Values from experiment

| compound | unit cell, measured |
|---|---|
| PuH2 (Fm-3m, CaF2 type) | a = 5.359 Å |
| Yb2Ni15B9 (298 K) | c = 11.232 Å |